According to lab measurements, SiO2 (amorphous, film, sol-gel coating) has a refractive index of 1.455.
In the laboratory, LiF (film) shows a refractive index of 1.36.
In the laboratory, MgSO4(H2O)6 (C2/c, at 589 nm, hexahydrite, greatest principal value, 298 K) shows a refractive index of 1.456.
According to lab measurements, Mg2SiO4 (at 589 nm, forsterite, middle principal value) has a refractive index of 1.66.
In the laboratory, NH3OHCr(SO4)2(H2O)12 (at 589 nm) shows a refractive index of 1.4863.
In the laboratory, (NH4)2GeF6 (at 589 nm, middle principal value) shows a refractive index of 1.428.
In the laboratory, Cs4Ce3(SO4)8(H2O)15 (greatest principal value) shows a refractive index of 1.621.
In the laboratory, SiO2 (amorphous, near infrared) shows a refractive index of 1.444.